Si (intrinsic silicon, component via neutral vacancies, for B) | measured | activation energy of diffusion 3.46 eV
CoO (Fm-3m, NaCl structure, in air, extrinsic cation vacancies from nonstoichiometry, for Co, 1223 to 1873 K) | measured | activation energy of diffusion 1.67 eV
GaAs (apparent activation energy, for S) | measured | activation energy of diffusion 2.6 eV
Fe (Im-3m, bcc, for C) | measured | activation energy of diffusion 0.90631 eV
Ge (for Ga, 973 to 1173 K) | measured | activation energy of diffusion 3.14 eV
MgO (for Sr, 1273 to 1873 K) | measured | activation energy of diffusion 2.91 eV
PdH0.69 (α', corrected for concentration dependence of chemical potential, for H, 273 to 333 K) | measured | activation energy of diffusion 0.265 eV
TiC0.89 (for Ti) | measured | activation energy of diffusion 7.7 eV